Values from experiment

## Ti (commercial purity, typical value)
Measured results
Young's modulus: 114 GPa

## MoS2 (monolayer, approximate value)
Measured results
Young's modulus: 270 GPa

## Pd (Fm-3m, fcc, 293 K)
Measured results
Young's modulus: 115 GPa

## Ti2SC (polycrystal, hot-pressed, fully dense, about 6 vol% anatase impurity)
Measured results
Young's modulus: 316 GPa

## ThO2 (ceramic, with 0.5% CaO, 873 K)
Measured results
Young's modulus: 216.7 GPa

## BeO (ceramic, typical value)
Measured results
Young's modulus: 345 GPa

## Fe (Im-3m, polycrystal, α (bcc))
Measured results
Young's modulus: 212 GPa

## Au (electroformed, conventional sulfite bath)
Measured results
Young's modulus: 60 GPa

## SiO2 (quartz)
Measured results
Young's modulus: 82.7 GPa

## Au (polycrystal)
Measured results
Young's modulus: 79.66 GPa

## MgO (ceramic)
Measured results
Young's modulus: 303.4 GPa

## Al2O3 (ceramic)
Measured results
Young's modulus: 406.79 GPa